formula	Néel temperature (experimental) [K]
NpBi (Fm-3m, NaCl type)	192.5
UPt3 (approximate, small-moment order)	5
EuTe4 (film, epitaxial film about 40 nm thick on Si(100))	7.1
La2CuO4 (oxygen content not fixed)	240
Dy3Al5O12 (zero field)	2.544
SmPdSb (P63/mmc, CaIn2 type)	18
Dy (hexagonal, onset of helical order)	179
Cr2O3 (crystal No. 2)	307.3
Fe2As	351
PrVO3 (distorted perovskite, V sublattice, onset of weak ferromagnetism)	150
MnS (α)	150
SmBa2Cu3O7 (rare-earth moment ordering; oxygen content 7-x)	0.6